{"formula": "CdS (P63mc, at 633 nm, wurtzite, effective rc, unclamped)", "source": "measured", "Pockels coefficient [pm/V]": 4.8}
{"formula": "LiNbO3 (at 633 nm, r51, unclamped, static field)", "source": "measured", "Pockels coefficient [pm/V]": 32}
{"formula": "LiTaO3 (at 633 nm, r13, clamped, modulation 1 MHz to 1 THz)", "source": "measured", "Pockels coefficient [pm/V]": 8}
{"formula": "Bi12SiO20 (at 633 nm)", "source": "measured", "Pockels coefficient [pm/V]": 5}
{"formula": "CdS (at 633 nm, hexagonal 6mm, rc = r33 - (no/ne)^3 r13, unclamped)", "source": "measured", "Pockels coefficient [pm/V]": 4.8}
{"formula": "ZnTe (at 3410 nm, r41, unclamped)", "source": "measured", "Pockels coefficient [pm/V]": 4.2}
{"formula": "LiNbO3 (at 633 nm, r42 = r51)", "source": "measured", "Pockels coefficient [pm/V]": 28}
{"formula": "ZnSe (at 10600 nm, cubic, r41, unclamped)", "source": "measured", "Pockels coefficient [pm/V]": 2.2}
{"formula": "GaAs (F-43m, at 10600 nm, zincblende, r41, unclamped, printed without sign)", "source": "measured", "Pockels coefficient [pm/V]": 1.51}
{"formula": "KH2PO4 (at 550 nm, r63, wavelength approximate)", "source": "measured", "Pockels coefficient [pm/V]": 10.5}
{"formula": "KH2PO4 (at 632.8 nm, r63, clamped, 298 K)", "source": "measured", "Pockels coefficient [pm/V]": -8.8}
{"formula": "Sr0.75Ba0.25Nb2O6 (tetragonal, r33)", "source": "measured", "Pockels coefficient [pm/V]": 1340}
{"formula": "LiNbO3 (r33, 0.2% Fe-doped)", "source": "measured", "Pockels coefficient [pm/V]": 31}
{"formula": "ZnGeP2 (I-42d, at 3390 nm, chalcopyrite, r41, same clamped or unclamped, 298 K)", "source": "measured", "Pockels coefficient [pm/V]": 1.6}
{"formula": "KH2PO4 (r63, clamped)", "source": "measured", "Pockels coefficient [pm/V]": 9.7}
{"formula": "KH2PO4 (at 633 nm, r63, low frequency, unclamped)", "source": "measured", "Pockels coefficient [pm/V]": 11}